Laboratory data

compound	activation energy of diffusion (experimental) [kcal/mol]
Ni0.9479Nb0.0521 (for Ni, 1303 to 1503 K)	62
Mo0.831Cr0.169 (for Cr, 1473 to 1623 K)	73
Fe (with 0.001% Sn, for Fe, 1323 to 1623 K)	71
C (graphite, natural crystals, for C, 2458 to 2620 K)	163
Pd0.7Ag0.3 (foil not annealed, for D)	5.2
SiO2 (amorphous, fused silica, Ilmenau silica glass, homogeneous region, under gamma irradiation, for Na, 1073 to 1373 K)	18
AgAl11O17 (β-alumina, M+ self-diffusion, ideal formula, actual has excess M+, for Ag, in the basal plane, 473 to 673 K)	4
Fe (polycrystal, α, for Ni, 953 to 1073 K)	56
Fe (polycrystal, γ, for Cu, 1198 to 1323 K)	65
Tl (hcp, for Ag, in the basal plane, 388 to 493 K)	12
Ni (polycrystal, for Ni, 1173 to 1473 K)	69
Mo (volume self-diffusion, for Mo)	113
Th (Fm-3m, polycrystal, α, for U, 973 to 1153 K)	79
Zr (polycrystal, β, for Cr)	41
Ag0.75Pd0.25 (for Ag)	60
Au0.525Cd0.475 (115Cd tracer, for Cd, 627 to 873 K)	31
TiO2 (P42/mnm, rutile, for Ti)	61
Cu (for Cu)	49
Ag (for Au)	48
Cd (for Ag, along c, 473 to 583 K)	25
Ag (Fm-3m, fcc, for Cu)	46
W (disks of randomly oriented crystals, 99.99% purity, for C, 1773 to 2073 K)	38
Fe0.883Si0.117 (polycrystal, for Fe, 1073 to 1573 K)	52
Mo (chemical diffusion, near 100 at.% Mo, for Nb, 2073 to 2438 K)	138